Laboratory data

formula & method & electron mass [m_e] \\
\hline
Pb0.94Mn0.06Te (2e+19 carriers per cm³, density-of-states, single parabolic band analysis, n-type, 298 K) & experiment & 0.45 \\
InSb & experiment & 0.0139 \\
GaP (n-type, at 119 um wavelength, transverse, 106 to 152 K) & experiment & 0.254 \\
GaP (n-type, cyclotron mass, B along [100]) & experiment & 0.254 \\
Si (density-of-states, 4 K) & experiment & 1.062 \\
PbTe (band curvature mass of one valley, transverse, 298 K) & experiment & 0.029 \\
KBr (polaron mass) & experiment & 0.7 \\
PbSe (fcc, longitudinal) & experiment & 0.068 \\